Experimental results

Experiment gives KCN (cubic, 298 K) an elastic constant C44 of 1.5 GPa.